Experimental results

formula	band gap (experimental) [eV]
AlAs (zincblende, indirect, 298 K)	2.16
RbF (Fm-3m, rocksalt, direct, Γ15(3/2)-Γ1 interband threshold, optical absorption, 80 K)	10.5
SiC (F-43m, β, excitonic gap, 4.2 K)	2.39
CuAl0.3Ga0.7Se2 (from A exciton series, wavelength-modulated reflectivity, 10 K)	2.01
AlAs (indirect, X valley, extrapolated to 0 K, 0 K)	2.24
GaN (F-43m, film, zincblende, reflectance and MCD)	3.3
Zr3N4 (cubic (c-Zr3N4))	1.6
InAs (direct, Varshni fit extrapolated to 0 K, 0 K)	0.43
Cd0.54Be0.46Se (direct)	2.65
GaAs (F-43m, zinc blende, direct, 300 K)	1.44
Cd12Ge17B8O58 (powder)	4.27
CaF2 (Fm-3m, fluorite, approximate value)	12.0
InAs (low temperature)	0.42
PbS (rock salt, end member of PbS-SrS alloy series)	0.4
InP (crystalline)	1.25
NiAs2 (Pnnm, ceramic, β, rammelsbergite, marcasite type, thermal gap, approximate, from data at 400-500 K, resistivity vs temperature)	0.05